| composition | formation enthalpy [kJ/mol], measured |
|---|---|
| N2H5Cl (solid) | -196 |
| Cu2O | -166.5 |
| PuBr3 (Cmcm, PuBr3 type) | -787 |
| KMnO4 (298.15 K) | -837.2 |
| TlF (298 K) | -312.5 |
| Sr(OH)2 (298 K) | -959.4 |
| FeS2 (Pa-3, pyrite, 298 K) | -178 |
| Ca(IO3)2 (298 K) | -1002.5 |
| MoO2 (monoclinic, 298 K) | -587.3 |
| Ho2O3 | -1883.4 |
| MgCd (Pmma, B19) | -16 |
| Cr23C6 (298 K) | -327 |
| ZrCl4 (293 K) | -970 |
| KOH (298 K) | -425.85 |
| GaP (F-43m, zincblende, 300 K) | -102.5 |
| TiO (α, 298 K) | -519.7 |
| Ba(NO2)2(H2O) (P6122, 298 K) | -1065 |
| CrF2 (298 K) | -757 |
| UO2Cl2 (298 K) | -1255 |
| Fe3Al2Si3O12 (Ia-3d, almandine, 298 K) | -5249.8 |
| SnBr2 (298 K) | -260.2 |
| Al2(SeO4)3(H2O)18 (298.15 K) | -7970 |
| W2B (I4/mcm, tetragonal C16 CuAl2-type, 298 K) | -65.3 |
| Ca(OH)2 (298 K) | -987.2 |
| Co3S4 (298 K) | -358.99 |
| BiOCl | -367.2 |
| BeCl2 (298 K) | -493.85 |
| Hg2SO4 (298 K) | -741.7 |
| K4Fe(CN)6(H2O)3 (monoclinic) | -1472 |
| TaH0.5 | -19 |
| SrSe (cubic) | -387 |
| PbO2 (298 K) | -276.7 |